Li0.075Ni0.925O1.078 (NaCl-type, 298 K) | experimental | unit cell a = 4.153 Å